compound	bond length (experimental) [Å]
CaS (Fm-3m, rock-salt, for Ca-S)	2.85
RhSb3 (Im-3, skutterudite, for Rh-Sb, 298 K)	2.62
CaCu2.3Mn4.7O12 (Im-3, perovskite-related, cubic Im3, nominally CaCu3Mn4O12, composition from neutron refinement, for Cu-O)	1.942
ZnO (P63mc, zincite, the single distinct bond of four, for Zn-O)	1.988
La1.9Bi0.1Cu0.5Mn1.5O6 (Pnma, powder, orthorhombic perovskite, Mn(Cu)-O2 longer, mixed Mn/Cu site, for Mn-O, 298 K)	2
Na2Mo6Se6 (P63/m, Tl2Mo6Se6 type, shortest of the Mo-chalcogen distances, for Mo-Se)	2.614
U2N3 (Ia-3, bixbyite, U(2) site, mean over 6 neighbours, for U-N)	2.3
BaS (Fm-3m, rock-salt, for Ba-S)	3.17
NdTaO4 (P2/c, monoclinic, shortest of three Ta-O distances, for Ta-O)	1.864
TiO2 (P42/mnm, rutile, mean of six cation-oxygen distances in octahedral site, for Ti-O)	1.955
Ga2Br3 (Pnma, for Ga-Ga)	2.43
Gd2Cl3 (Cm, shared edge of Gd octahedra, for Gd-Gd)	3.35
CaPd(CN)4(H2O)5 (C2 site, uncertainty about 0.05 A, for Pd-C)	2
NaBrO3 (P213, no libration correction, for Br-O)	1.648
Na4CoO3 (within discrete planar CoO3 units, printed as 186 ± 6, for Co-O)	1.86
H2O (ice, O to O across hydrogen bond, for O-O)	2.76
C (P63/mmc, graphite, for C-C, in the basal plane, 298 K)	1.42
As2Te3 (mC20, shortest, As(1) site, for As-Te)	2.68
RhSb2 (P21/c, arsenopyrite type, short metal-metal bond, for Rh-Rh, 298 K)	3.03
Ca3(PO4)2 (average over E1 tetrahedron, for P-O)	1.54
Sr2P2O7 (Pnma, α, to bridging oxygen of diphosphate, for P-O, 298 K)	1.61
TiSi2 (Fddd, C54, between adjacent layers, for Ti-Si)	2.54
U2N2Se (P-3m1, Ce2O2S type, for U-N, 4 K)	2.23
KF (for K-F)	2.69
YScS3 (Pna21, orthorhombic, shortest of several Sc-S distances, for Sc-S)	2.46
CaC2 (for C-C)	1.191
RuSb (Pnma, MnP type, shortest, for Ru-Sb)	2.614
MnNiGe0.95In0.05 (for Ge-Mn, 298 K)	2.66
PdF4 (shortest (terminal) of three M-X distances in the MX6 octahedron, for Pd-F)	1.91
Au4Cl8 (bridging Au(III)-Cl, for Au-Cl)	2.33
Sr2Fe0.9V0.1MoO6 (I4/m, powder, double perovskite, Fe-O(1), 2 bonds per octahedron, for Fe-O, 300 K)	1.98
CrS (monoclinic mC8, four short bonds of distorted octahedron, for Cr-S)	2.43